Pt0.831Pd0.169 by measurement -> density 19.9 g/cm³
BaB6 by measurement -> density 4.25 g/cm³
SrCl2(H2O)6 (P321) by measurement -> density 1.93 g/cm³
CuI (F-43m, zincblende) by measurement -> density 5.65 g/cm³
CaFe3Si2O8(OH) (ilvaite) by measurement -> density 4.1 g/cm³
GaSeCl by measurement -> density 3.54 g/cm³
Co2ZrSn (Fm-3m, AlCu2Mn type, X-ray density) by measurement -> density 8.99 g/cm³
K2Ca5(SO4)6(H2O) (C2/c, görgeyite, calculated from X-ray cell) by measurement -> density 2.887 g/cm³
BaYb2Se4 (Pnma, CaFe2O4 type) by measurement -> density 6.86 g/cm³
Cr2(SO4)3(H2O)18 (cubic) by measurement -> density 1.86 g/cm³
Ag8GeS6 (Im-3m, argyrodite, calculated from X-ray cell) by measurement -> density 6.32 g/cm³
Na3Mn(PO4)(CO3) (sidorenkite) by measurement -> density 2.9 g/cm³
Sr2DySbO6 (tetragonal) by measurement -> density 6.64 g/cm³
Ga2O3 (beta) by measurement -> density 5.88 g/cm³
Cu6Hg3As4S12 (aktashite, experimental density) by measurement -> density 5.5 g/cm³
PbO2 (P42/mnm, plattnerite) by measurement -> density 9.4 g/cm³